Experimental results

Researchers measured MgH2 (distorted CaF2 type) and found that its bulk modulus is 47.4 GPa.
Researchers measured Na (300 K) and found that its bulk modulus is 6.8 GPa.
When SiC (ceramic, ceramic of density 3.12 g/cm3) is measured, the bulk modulus is 213 GPa.
Researchers measured ThC and found that its bulk modulus is 109 GPa.